Values from experiment

Pb (fcc, 293 K) by measurement -> resistivity 20 μΩ cm
Cu (conductivity, 298 K) by measurement -> resistivity 1.67 μΩ cm
Re (298 K) by measurement -> resistivity 20 μΩ cm
HfSi2 (bulk cast sputtering target) by measurement -> resistivity 62 μΩ cm
Co (ideal, residual resistivity subtracted, 295 K) by measurement -> resistivity 5.8 μΩ cm
PtSi (film, thin film formed by beam-annealing metal on silicon) by measurement -> resistivity 28 μΩ cm
TiB2 (P6/mmm, AlB2 type) by measurement -> resistivity 14 μΩ cm
Bi (undoped, along c, 300 K) by measurement -> resistivity 135 μΩ cm
TiSi2 (film, co-sputtered film, 298 K) by measurement -> resistivity 25 μΩ cm
VB2 by measurement -> resistivity 16 μΩ cm
Ag (ideally pure element, intrinsic part, 200 K) by measurement -> resistivity 1.04 μΩ cm
Au0.0870Pd0.9130 (273 K) by measurement -> resistivity 15.08 μΩ cm